TiC was studied experimentally, and its Poisson's ratio equals 0.184.